Reported measurements

- Ag2CO3 (monoclinic, 293 K): density (lab-measured) 6.077 g/cm³
- Th (α, fcc, 298 K): density (lab-measured) 11.724 g/cm³
- ZnF2 (P42/mnm, rutile, 298 K): density (lab-measured) 5 g/cm³
- NaMnPO4 (natrophilite, calculated from measured cell): density (lab-measured) 3.47 g/cm³
- Po (α, simple cubic): density (lab-measured) 9.196 g/cm³
- KNbO3 (298 K): density (lab-measured) 4.64 g/cm³
- ZnVSe2O7 (monoclinic): density (lab-measured) 4.131 g/cm³
- (NH4)3H(SO4)2: density (lab-measured) 1.831 g/cm³
- RbCr(SO4)2(H2O)12 (cubic): density (lab-measured) 1.946 g/cm³
- CaTiSiO5 (monoclinic): density (lab-measured) 3.5 g/cm³
- Be3Al2Si6O18 (P6/mcc, beryl, 298 K): density (lab-measured) 2.641 g/cm³
- NaAlCO3(OH)2 (powder): density (lab-measured) 2.4 g/cm³
- CaAl2Si4O12(H2O)2 (C2/c, wairakite): density (lab-measured) 2.26 g/cm³
- Fe6(PO4)4(OH)5(H2O)6 (beraunite): density (lab-measured) 3.01 g/cm³
- Ca2B6O11(H2O)5 (P21/c, colemanite, phase I, 298 K): density (lab-measured) 2.42 g/cm³
- GdB4: density (lab-measured) 6.48 g/cm³
- Tb3Fe5O12 (Ia-3d, garnet): density (lab-measured) 6.53 g/cm³
- NaCa2Mg4Al3Si6O22(OH)2 (C2/m, pargasite): density (lab-measured) 3 g/cm³
- Mg2SiO4 (beta (modified spinel)): density (lab-measured) 3.49 g/cm³
- V (initial density of shock-wave samples): density (lab-measured) 6.1 g/cm³
- BaSO4 (baryte, specific gravity): density (lab-measured) 4.45 g/cm³
- Na2SO4 (thenardite, given as specific gravity): density (lab-measured) 2.698 g/cm³
- MgO (Fm-3m, rock-salt, theoretical density): density (lab-measured) 3.58 g/cm³
- CaGa2Se4 (Fddd, BaIn2Se4 type, directly measured density): density (lab-measured) 4.68 g/cm³
- KGaSnSe4 (β, monoclinic, composition K0.996Ga1.038Sn0.963Se4): density (lab-measured) 4.218 g/cm³
- Li4SiO4: density (lab-measured) 2.33 g/cm³
- Zr (α (hexagonal)): density (lab-measured) 6.55 g/cm³
- TaC (cubic): density (lab-measured) 14.4 g/cm³
- AcOCl (P4/nmm, PbFCl type, X-ray density from lattice constants): density (lab-measured) 7.23 g/cm³
- Zn(ClO3)2(H2O)4 (cubic): density (lab-measured) 2.15 g/cm³
- MoSi2 (tetragonal): density (lab-measured) 6.28 g/cm³
- TlCl3(H2O)4 (orthorhombic): density (lab-measured) 3 g/cm³